Table 6. Band gap of some solids
Material	Eg (eV)
Pb4SeBr6	1.6
Cs2BiAgBr6	2.19